In the laboratory, Pb5Sb8S17 (C2/c, at 640 nm, plagionite, R2, higher reflectance of anisotropic section) shows a reflectance of 38.3 %.
According to lab measurements, Fe3S4 (Fd-3m, at 640 nm, greigite, polished section, natural mineral) has a reflectance of 33.9 %.
According to lab measurements, SiO2 (at 8900 nm, quartz, reststrahlen peak maximum, 298 K) has a reflectance of 92 %.
According to lab measurements, V (at 1000 nm) has a reflectance of 61 %.
In the laboratory, Al (at 220 nm) shows a reflectance of 91.8 %.
According to lab measurements, V (at 500 nm) has a reflectance of 57 %.
In the laboratory, Ti (polycrystal, at 476.9 nm) shows a reflectance of 46.2 %.
According to lab measurements, Sb2AsS2 (at 640 nm, pääkkönenite, R2, polished section, higher of two polarisations) has a reflectance of 45.3 %.
In the laboratory, FeS2 (Pa-3, at 400 nm, pyrite, in air, mean of natural samples) shows a reflectance of 37.9 %.
According to lab measurements, Co3S4 (Fd-3m, at 400 nm, linnaeite, mean value, unpolarised, in air) has a reflectance of 41.5 %.
According to lab measurements, Sb2S3 (at 600 nm, stibnite, maximum) has a reflectance of 44 %.
In the laboratory, CuPtBiS3 (P212121, at 589 nm, lisiguangite, R1, in air; natural, about 14% Pd on Pt site) shows a reflectance of 40.7 %.
In the laboratory, Si (at 206.6 nm, derived from ellipsometric dielectric constants) shows a reflectance of 67.7 %.
According to lab measurements, Si (at 500 nm, 298 K) has a reflectance of 36 %.
In the laboratory, TiN0.2C0.8 (at 450 nm) shows a reflectance of 42.5 %.
In the laboratory, Pb3As4S9 (P-1, at 400 nm, baumhauerite, R1, polarised, anisotropic section) shows a reflectance of 40.1 %.
In the laboratory, Cr (at 1060 nm, listed for 0.9-1.1 um band) shows a reflectance of 57 %.
According to lab measurements, As (at 546 nm, trigonal (native arsenic), in air, R1 (lower of two polarised reflectances)) has a reflectance of 51.7 %.
In the laboratory, NiSbS (ullmannite, visible light) shows a reflectance of 45 %.
In the laboratory, SbAs (at 546 nm, stibarsen, R1, lower of two principal reflectances, in air) shows a reflectance of 61.6 %.
In the laboratory, Si (at 1060 nm, typical value, 298 K) shows a reflectance of 33 %.
In the laboratory, Au2.89Ag0.29Hg1.99 (P63/mmc, at 589 nm, weishanite) shows a reflectance of 81.03 %.
In the laboratory, FeAs2 (Pnnm, at 546 nm, löllingite, R1 polarisation, in air) shows a reflectance of 53.4 %.
According to lab measurements, CuO (at 589 nm, tenorite, minimum of anisotropic reflectance) has a reflectance of 19 %.
In the laboratory, Ag (white light (3050 K source), relative to pyrite 54.5%, 298 K) shows a reflectance of 95 %.
According to lab measurements, SiO2 (amorphous, at 10000 nm, vitreous silica) has a reflectance of 18.7 %.
In the laboratory, Al0.804Ga0.196As (at 206.6 nm, pseudo-optical function, no surface overlayer correction) shows a reflectance of 52 %.
According to lab measurements, Cr (film, at 1000 nm, 76 nm film evaporated on silver, 298 K) has a reflectance of 54.3 %.
According to lab measurements, TlAg2Au3Sb10S10 (at 700 nm, criddleite, R2, higher reflectance of anisotropic section) has a reflectance of 34.1 %.
According to lab measurements, Cu9S5 (at 650 nm, digenite) has a reflectance of 18.3 %.
In the laboratory, Ni (at 650 nm, synthetic material) shows a reflectance of 67 %.
According to lab measurements, KI (at 23000 nm, residual-ray band) has a reflectance of 5.6 %.